Laboratory data

## Bi0.5Na0.5TiO3 (ceramic, at 1 MHz)
Experimental results
ferroelectric Curie temperature: 603 K

## Eu0.75Y0.25MnO3
Experimental results
ferroelectric Curie temperature: 30 K

## LiTaO3
Experimental results
ferroelectric Curie temperature: 908 K

## PbFe0.5Ta0.5O3 (approximate, cubic to tetragonal, relaxor, B-site disordered)
Experimental results
ferroelectric Curie temperature: 270 K

## Rb2Cd2(SO4)3 (langbeinite type)
Experimental results
ferroelectric Curie temperature: 129 K

## K0.95Li0.05Ta0.34Nb0.66O3 (cooling run, unpoled)
Experimental results
ferroelectric Curie temperature: 496 K

## YMnO3 (P63cm, hexagonal)
Experimental results
ferroelectric Curie temperature: 1270 K

## SbSI
Experimental results
ferroelectric Curie temperature: 291 K

## NaH3(SeO3)2 (transition to ferroelectric beta phase)
Experimental results
ferroelectric Curie temperature: 194 K

## KH2PO4
Experimental results
ferroelectric Curie temperature: 120 K

## Ba0.6Sr0.4TiO3 (ceramic)
Experimental results
ferroelectric Curie temperature: 297 K

## AgNbO3 (orthorhombic perovskite, weak ferroelectric or ferrielectric to antiferroelectric transition)
Experimental results
ferroelectric Curie temperature: 340 K

## KH2AsO4
Experimental results
ferroelectric Curie temperature: 96 K

## Ca9Y(P0.1V0.9O4)7 (R3c, powder, whitlockite-type)
Experimental results
ferroelectric Curie temperature: 1190 K

## Na0.5K0.5NbO3 (ceramic, hot pressed or air fired)
Experimental results
ferroelectric Curie temperature: 693 K

## PbTiO3 (perovskite, first-order transition temperature at 1 bar)
Experimental results
ferroelectric Curie temperature: 765 K

## K4Fe(CN)6(H2O)3
Experimental results
ferroelectric Curie temperature: 248 K

## Pb(Fe0.5Nb0.5)O3 (diffuse transition, approximate)
Experimental results
ferroelectric Curie temperature: 380 K

## LiNH4SO4 (Pna21, II (Pn2_1a), upper transition, paraelectric Pnma to polar Pn2_1a, first order; polar phase lost again below 285 K)
Experimental results
ferroelectric Curie temperature: 460 K

## RbH2PO4
Experimental results
ferroelectric Curie temperature: 147 K

## NaNbO3 (antiferroelectric to ferroelectric transition on cooling)
Experimental results
ferroelectric Curie temperature: 73 K

## SbSI (first-order transition, approximate)
Experimental results
ferroelectric Curie temperature: 293 K

## KH2AsO4
Experimental results
ferroelectric Curie temperature: 96 K

## BaTiO3 (perovskite)
Experimental results
ferroelectric Curie temperature: 381 K